Eg(Os2Si3) = 2.3 eV.

For SiSe2, Eg = 2.4 eV.